Values from experiment

According to lab measurements, LiNbO3 (at 632.8 nm, r51 = r42, clamped) has a Pockels coefficient of 28 pm/V.
In the laboratory, Ba2NaNb5O15 (r13, unclamped (low frequency), 298 K) shows a Pockels coefficient of 15 pm/V.
According to lab measurements, ZnSe (at 550 nm, r41, low frequency) has a Pockels coefficient of 2 pm/V.
In the laboratory, ZnGeP2 (at 5000 nm, tetragonal, r41, unclamped) shows a Pockels coefficient of 1.8 pm/V.
In the laboratory, Ba2NaNb5O15 (point group mm2, r13, clamped) shows a Pockels coefficient of 7 pm/V.
According to lab measurements, Bi12SiO20 (at 633 nm, r231 (r41)) has a Pockels coefficient of 5 pm/V.
In the laboratory, LiNbO3 (at 633 nm, r13, clamped and unclamped equal, absolute value, congruent, 0.625 mol% ZrO2) shows a Pockels coefficient of 8 pm/V.
In the laboratory, AgGaSe2 (I-42d, at 1150 nm, chalcopyrite, r41, unclamped) shows a Pockels coefficient of 4.5 pm/V.